{"formula": "CdGd6Si2S14 (hexagonal)", "source": "measured", "unit cell": "a = 9.985 Å"}
{"formula": "CaFe0.5Sb0.5O3 (orthorhombic perovskite)", "source": "measured", "unit cell": "a = 5.54 Å, b = 5.47 Å, c = 7.74 Å"}
{"formula": "Pb0.99Ca0.006Nb1.98Ti0.01O5.986 (ceramic, orthorhombic tungsten bronze)", "source": "measured", "unit cell": "a = 17.614 Å, b = 17.975 Å, c = 3.869 Å"}
{"formula": "Ar (fcc, 50 K)", "source": "measured", "unit cell": "a = 5.368 Å"}
{"formula": "La2O2SO4 (powder, monoclinic)", "source": "measured", "unit cell": "a = 14.345 Å, b = 4.259 Å, c = 8.387 Å"}
{"formula": "BaSO4 (barite)", "source": "measured", "unit cell": "a = 7.157 Å, b = 8.884 Å, c = 5.457 Å"}
{"formula": "Pb2Sb2S5 (Pbnm setting)", "source": "measured", "unit cell": "a = 11.355 Å, b = 19.783 Å, c = 4.042 Å"}
{"formula": "KMg2Al5Si4O18 (P6/mcc, polycrystal, hexagonal cordierite, crystallized from glass, 298 K)", "source": "measured", "unit cell": "a = 9.811 Å, c = 9.47 Å"}
{"formula": "Rb2MnCl4 (I4/mmm, powder, K2NiF4 type)", "source": "measured", "unit cell": "c = 16.18 Å"}
{"formula": "Sr0.2Ba0.8TiO3 (film, out-of-plane, from (004) line, film on (001) LaAlO3, 298 K)", "source": "measured", "unit cell": "a = 3.974 Å"}
{"formula": "(NH4)2SO4 (mascagnite, Pmcn setting)", "source": "measured", "unit cell": "a = 5.97 Å, b = 10.6 Å, c = 7.76 Å"}
{"formula": "CrMoN2 (hexagonal)", "source": "measured", "unit cell": "a = 2.84 Å, c = 4.57 Å"}